Laboratory data

- Ti0.98Al0.02 (β, interdiffusion, for Al, 1256 to 1523 K): activation energy of diffusion (experimental) 91.7 kJ/mol
- Ca2Mg0.75Al0.5Si1.75O7 (powder, melilite, tracer, in CO2, spherical grain model, for O, 1072 to 1573 K): activation energy of diffusion (experimental) 133.5 kJ/mol
- Mo (Im-3m, bcc, for N): activation energy of diffusion (experimental) 117.2 kJ/mol
- Ni (polycrystal, for Pu, 1298 to 1398 K): activation energy of diffusion (experimental) 213.5 kJ/mol
- Fe (pure annealed iron, lattice migration energy, for H): activation energy of diffusion (experimental) 7 kJ/mol
- Au (for Au, 800 to 1200 K): activation energy of diffusion (experimental) 165 kJ/mol
- Ni3Al (for Ni): activation energy of diffusion (experimental) 284 kJ/mol
- Si (for H, 1363 to 1473 K): activation energy of diffusion (experimental) 46.1 kJ/mol